- Ni (Fm-3m, fcc, for H): activation energy of diffusion (measured) 0.41 eV
- Ge (diamond, self-diffusion, for Ge): activation energy of diffusion (measured) 3 eV
- Zn (P63/mmc, hcp, for Zn, in the basal plane, 573 to 692 K): activation energy of diffusion (measured) 1.1 eV
- SiO2 (amorphous, film, dry oxide, low-dose implanted B, for B, 1323 to 1473 K): activation energy of diffusion (measured) 5.1 eV
- Si (interstitial mechanism, for Li): activation energy of diffusion (measured) 0.66 eV
- InP (for Cu): activation energy of diffusion (measured) 0.69 eV
- AgCl (for Cl, 573 to 723 K): activation energy of diffusion (measured) 1.6 eV
- Ge (for B): activation energy of diffusion (measured) 4.7 eV
- SiC (for Cr, 1973 to 2173 K): activation energy of diffusion (measured) 4.8 eV
- Ta2O5 (L-Ta2O5 (low-temperature phase), for O): activation energy of diffusion (measured) 1.6 eV
- Si (interstitial diffusion, for Au): activation energy of diffusion (measured) 0.38 eV
- KCl (saturation diffusion coefficient, for Cd, 623 to 773 K): activation energy of diffusion (measured) 0.54 eV
- Al (chemical diffusion, 0.2-0.7 at.% Si alloys, for Si): activation energy of diffusion (measured) 1.4 eV
- KCl (doped with 61 ppm SrCl2, for K, 799 to 948 K): activation energy of diffusion (measured) 0.79 eV
- Si (for Ga): activation energy of diffusion (measured) 3.5 eV
- GaAs (for Sn): activation energy of diffusion (measured) 2.5 eV
- Cu0.798Sn0.202 (β, for Cu, 813 to 1008 K): activation energy of diffusion (measured) 0.85 eV
- Si (singly positive vacancy component, for B): activation energy of diffusion (measured) 3.5 eV
- La0.8Sr0.2Ga0.8Mg0.2O2.8 (perovskite, tracer diffusion, for O): activation energy of diffusion (measured) 0.63 eV
- Nb (bcc, dilute solution, for O): activation energy of diffusion (measured) 1.2 eV
- Pd (from jump frequency, above 100 K, for D): activation energy of diffusion (measured) 0.21 eV
- W (bcc, self-diffusion, for W): activation energy of diffusion (measured) 5.6 eV
- Si (amorphous, film, hydrogenated a-Si:H, deposited at 25 C, approximate, for H): activation energy of diffusion (measured) 2.3 eV
- Zr (dilute, for U, 1188 to 1473 K): activation energy of diffusion (measured) 1.1 eV